Reported measurements

Experiments find that ZrO2 (film, XPS energy loss) has a band gap of 5.82 eV.
Experiments find that Cs3Sb (electrical gap) has a band gap of 1.6 eV.
Experiments find that K2CsSb has a band gap of 1.2 eV.
Experiments find that SiC (F-43m, 3C, below 5 K) has a band gap of 2.4 eV.
Experiments find that Al2O3 (α) has a band gap of 9.5 eV.
Experiment gives BeO (ground-state structure, not zinc-blende; at Γ) a band gap of 10.59 eV.
Experiment gives LaOCuSe (P4/nmm, ZrCuSiAs type) a band gap of 2.8 eV.
Experiments find that GaAs (300 K) has a band gap of 1.42 eV.